composition	refractive index (measured)
Y2Ge2O7	1.8
KNbO3 (at 633 nm, orthorhombic perovskite, polarised along c, the polar axis, least principal value, 295 K)	2.2
Mg2SiO4 (Pnma, at 589 nm, forsterite, least principal value)	1.6
Mg(OH)2 (at 589 nm, brucite, single value)	1.6
MgSO4(H2O)6 (at 589 nm, hexahydrite, middle principal value)	1.5
NH4Co(NH3)2(NO2)4 (greatest principal value)	1.8
SiO2 (at 2000 nm, in the basal plane)	1.5
Zn2Fe(PO4)2(H2O)4 (at 589 nm, phosphophyllite, greatest principal value)	1.6